formula, source, heat of fusion [kJ/mol]
Cr (bcc), experimental, 21